Laboratory data

Researchers measured PbFe3(AsO4)(SO4)(OH)6 (R-3m, beudantite, measured specific gravity) and found that its density is 4.48 g/cm³.
When Au (Fm-3m, fcc, cast, 293 K) is measured, the density is 19.3 g/cm³.
Researchers measured Pb (pressed, 288 K) and found that its density is 11.37 g/cm³.
Researchers measured Al2O3 (R-3c, corundum, from X-ray cell) and found that its density is 3.986 g/cm³.
Researchers measured AgSbSe2 (Fm-3m, halite) and found that its density is 6.6 g/cm³.
When Mg2SiO4 (β-spinel) is measured, the density is 3.47 g/cm³.
Researchers measured Pb2(UO2)3O2(PO4)2(H2O)5 (P21/m, dumontite, calculated from X-ray cell) and found that its density is 5.66 g/cm³.
When WSe2 (hexagonal, 298 K) is measured, the density is 9.2 g/cm³.